Measured properties

- TiC (Fm-3m, rock-salt): unit cell (measured) a = 4.3 Å
- CaS (Fm-3m, NaCl type, 298 K): unit cell (measured) a = 5.68 Å
- Ca3Si2O7 (kilchoanite, I2cm setting): unit cell (measured) a = 11.42 Å, b = 5.09 Å, c = 21.95 Å
- Mg0.42Al0.84Mn1.74O4 (spinel): unit cell (measured) a = 8.32 Å
- NdBa2Cu3O6 (tetragonal, oxygen-deficient): unit cell (measured) a = 3.893 Å, c = 11.882 Å
- CsIBr2: unit cell (measured) a = 9.18 Å, b = 10.66 Å, c = 6.57 Å
- Ba2SiTe4 (monoclinic): unit cell (measured) a = 9.65 Å, b = 7.626 Å, c = 7.466 Å
- SmMo6S8 (R-3, rhombohedral, hexagonal axes): unit cell (measured) a = 9.09 Å, c = 11.37 Å